Experimental results

- As (enthalpy of atomization): cohesive energy (experimental) 72.4 kcal/mol
- Co (enthalpy of atomisation at 298 K, 298 K): cohesive energy (experimental) 101.6 kcal/mol
- Sn (sublimation enthalpy at 298 K, 298 K): cohesive energy (experimental) 72 kcal/mol
- Cd (sublimation energy at 25 C, 298 K): cohesive energy (experimental) 26.97 kcal/mol
- InP (F-43m, zincblende): cohesive energy (experimental) 159 kcal/mol
- Ce: cohesive energy (experimental) 101 kcal/mol
- Cs (heat of sublimation): cohesive energy (experimental) 18.7 kcal/mol
- Rb (Im-3m, bcc, latent heat of sublimation): cohesive energy (experimental) 20.5 kcal/mol